Reported measurements

compound, source, refractive index
"BaFe(Si2O5)2 (at 589 nm, least principal value)", lab-measured, 1.6
"Cu (film, at 26.95 nm)", lab-measured, 0.95
"LiTaO3 (at 589 nm, trigonal, in the basal plane)", lab-measured, 2.2
"Hg2(OH)2(NO3)2(H2O) (at 589 nm, greatest principal value)", lab-measured, 1.9
"SrSO4 (Pnma, at 589 nm, celestite, least principal value)", lab-measured, 1.6
"MnSO4(H2O)5 (at 589 nm, greatest principal value, 298 K)", lab-measured, 1.5
"Na2Ca8(SiO3)3Si2O7(OH)6(H2O)8 (at 589 nm, jennite, middle principal value)", lab-measured, 1.6
"KBr (at 2500 nm, approximate value, 295 K)", lab-measured, 1.5
"ZnFe2(SO4)4(H2O)14 (at 589 nm, lishizhenite, middle principal value)", lab-measured, 1.6
"(Al2O3)4(H2O) (at 589 nm, akdalaite, in the basal plane)", lab-measured, 1.7
"Na3MoCl6 (grain section value, least principal value)", lab-measured, 1.6
"S (at 589 nm, orthorhombic)", lab-measured, 2
"Mg4(OH)2(H2O)2Si6O15(H2O)4 (at 589 nm, sepiolite, middle principal value)", lab-measured, 1.5
"CsI (undoped, at emission maximum, 310 or 420 nm)", lab-measured, 1.9
"TlAl(SO4)2(H2O)12 (at 589 nm, alum)", lab-measured, 1.5
"CuCl (at 535 nm, 298 K)", lab-measured, 2
Ge (3-5 um infrared band), lab-measured, 4
"Mg3Ce2(NO3)12(H2O)24 (at 589 nm, greatest principal value)", lab-measured, 1.5
"LiNbO3 (R3c, at 1600 nm, 0.5 wt% MgO added, along c, 353 K)", lab-measured, 2.1
SrF2 (at 589 nm), lab-measured, 1.4
"SiO2 (amorphous, fused silica, wavelength not clearly stated)", lab-measured, 1.5
"Be2SiO4 (R-3, at 670.8 nm, phenakite, along c)", lab-measured, 1.7
"NiSO4(H2O)6 (at 589 nm, middle principal value)", lab-measured, 1.5
"(NH4)2SO4 (Pnma, at 671 nm, mascagnite, Li line, least principal value)", lab-measured, 1.5